Values from experiment

[experimental] SiO2 (amorphous, glass): linear thermal expansion coefficient = 0.55 10⁻⁶/K
[experimental] Al2O3 (corundum, 298 to 1273 K): linear thermal expansion coefficient = 8 10⁻⁶/K
[experimental] SrHfO3 (perovskite, 423 to 1073 K): linear thermal expansion coefficient = 11.3 10⁻⁶/K
[experimental] Sc (P63/mmc, α, hcp, along c, 298 K): linear thermal expansion coefficient = 15.68 10⁻⁶/K
[experimental] LaNiO3 (cubic cell): linear thermal expansion coefficient = 12.5 10⁻⁶/K
[experimental] ZnTe (F-43m, zincblende, 293 K): linear thermal expansion coefficient = 8.25 10⁻⁶/K
[experimental] SiO2 (P42/mnm, stishovite, along a, 298 to 673 K): linear thermal expansion coefficient = 6.6 10⁻⁶/K
[experimental] V (bcc, 291 to 373 K): linear thermal expansion coefficient = 9.12 10⁻⁶/K
[experimental] Ce0.5Ho0.5O1.75 (Fm-3m, fluorite, 293 to 1473 K): linear thermal expansion coefficient = 11.95 10⁻⁶/K
[experimental] La2Zr2O7: linear thermal expansion coefficient = 9.18 10⁻⁶/K
[experimental] LaCo0.5Fe0.2Ni0.3O3 (oxygen-nonstoichiometric (3-δ), may include chemical expansion, 298 to 1100 K): linear thermal expansion coefficient = 18 10⁻⁶/K
[experimental] BaTh(VO4)2 (monoclinic, along b, 1173 K): linear thermal expansion coefficient = 14.3 10⁻⁶/K
[experimental] Am (dhcp, along a): linear thermal expansion coefficient = 7.5 10⁻⁶/K
[experimental] Nb2N (approximate, 294 to 1272 K): linear thermal expansion coefficient = 3.2 10⁻⁶/K
[experimental] SiO2 (polycrystal, low quartz, 273 to 683 K): linear thermal expansion coefficient = 14.6 10⁻⁶/K
[experimental] HgBr (along c, 200 K): linear thermal expansion coefficient = 3.2 10⁻⁶/K
[experimental] SiO2 (amorphous, silica glass): linear thermal expansion coefficient = 0.45 10⁻⁶/K
[experimental] Mg (99.97% pure, extruded, rolled or forged, 293 to 473 K): linear thermal expansion coefficient = 27 10⁻⁶/K
[experimental] AlN (ceramic): linear thermal expansion coefficient = 5.7 10⁻⁶/K
[experimental] KBr (293 K): linear thermal expansion coefficient = 38.7 10⁻⁶/K
[experimental] TiC (Fm-3m, NaCl type, 297 to 811 K): linear thermal expansion coefficient = 7.42 10⁻⁶/K
[experimental] Fe (bcc, 293 to 373 K): linear thermal expansion coefficient = 11.7 10⁻⁶/K
[experimental] LaAlO3: linear thermal expansion coefficient = 11 10⁻⁶/K
[experimental] Mg (173 to 293 K): linear thermal expansion coefficient = 24 10⁻⁶/K
[experimental] Al2O3 (R-3c, ceramic, α (corundum), 99.5% alumina, 3.87 g/cm3, 298 to 1173 K): linear thermal expansion coefficient = 8.3 10⁻⁶/K
[experimental] Ce0.5Lu0.5O1.75 (Fm-3m, fluorite, 293 to 1473 K): linear thermal expansion coefficient = 12.45 10⁻⁶/K
[experimental] Y (100 K): linear thermal expansion coefficient = 6.6 10⁻⁶/K
[experimental] Y3Al5O12 (garnet, doped with 0.725 wt% Nd, along [110], 283 to 523 K): linear thermal expansion coefficient = 7.7 10⁻⁶/K
[experimental] Al2O3 (ceramic, 3-7% porosity, 298 to 1773 K): linear thermal expansion coefficient = 9.3 10⁻⁶/K
[experimental] Yb2(WO4)3 (orthorhombic, along a, 473 to 1073 K): linear thermal expansion coefficient = -10.2 10⁻⁶/K
[experimental] BaZr4P6O24 (along c): linear thermal expansion coefficient = -1.8 10⁻⁶/K
[experimental] Cr2O3 (ceramic, mean up to the stated temperature): linear thermal expansion coefficient = 8.8 10⁻⁶/K